Experiments find that Ag2SnTe3 (thermal gap, transport) has a band gap of 0.1 eV.

Experiments find that LiI (Fm-3m, NaCl structure) has a band gap of 6.1 eV.

Experiment gives LiCl (approximate, exciton absorption not clearly separated, optical absorption) a band gap of 9.5 eV.

Experiments find that AlAs (F-43m, zincblende, indirect) has a band gap of 2.2 eV.

Experiment gives SnBr2 a band gap of 3.4 eV.

Experiments find that SnTe (Fm-3m, cubic) has a band gap of 0.3 eV.

Experiments find that AgI (P63mc, β, wurtzite, direct) has a band gap of 3.0 eV.

Experiment gives ZnSe (F-43m, zincblende, direct, 4 K) a band gap of 2.8 eV.

Experiments find that Si (n-type) has a band gap of 1.1 eV.

Experiment gives CaCl2 (XPS and quantum yield) a band gap of 10.5 eV.

Experiments find that CdSe (direct, 300 K) has a band gap of 1.7 eV.

Experiment gives Si (Fd-3m, diamond, 77 K) a band gap of 1.2 eV.

Experiment gives TiO2 (approximate value) a band gap of 3.0 eV.

Experiment gives LaTiO3 (Pnma, orthorhombic perovskite, Mott gap) a band gap of 0.2 eV.

Experiment gives Zn3In2S6 (E perpendicular to c, photocapacitance, 77 K) a band gap of 2.8 eV.

Experiment gives LaAlO3 a band gap of 5.8 eV.

Experiment gives SnS2 (berndtite, CdI2 type) a band gap of 2.2 eV.

Experiment gives SnO2 a band gap of 3.9 eV.

Experiment gives AgGaS2 a band gap of 2.5 eV.

Experiments find that Tm2O3 (cubic) has a band gap of 5.4 eV.

Experiments find that TiO2 (P42/mnm, rutile, bulk) has a band gap of 3.1 eV.

Experiment gives CuI (F-43m, γ, direct) a band gap of 3.1 eV.

Experiment gives Bi2S3 (orthorhombic) a band gap of 1.2 eV.

Experiments find that Cs3Sb (film, photocathode on glass) has a band gap of 1.6 eV.